Measured properties

Na by measurement -> heat of fusion 2.6 kJ/mol
O3 (solid) by measurement -> heat of fusion 2.1 kJ/mol
Zn by measurement -> heat of fusion 7 kJ/mol
H3PO4 (monoclinic) by measurement -> heat of fusion 13 kJ/mol